Experimental results

composition & method & density [g/cm³] \\
\hline
W (Pm-3n, β-W (A15), X-ray density from lattice constant) & experiment & 19 \\
(Mg0.61Fe0.36Ca0.03)3Al2Si3O12 (garnet) & experiment & 3.73 \\
MgSO4 & experiment & 2.96 \\
VB (orthorhombic, theoretical (X-ray) density) & experiment & 5.6 \\